Laboratory data

According to lab measurements, EuF3 (from temperature dependence of Mössbauer spectra, 10-295 K) has a Debye temperature of 283 K.